{"formula": "CrO2Cl2", "source": "experimental", "melting point [K]": 176}
{"formula": "Au (bulk, approximate)", "source": "experimental", "melting point [K]": 1336}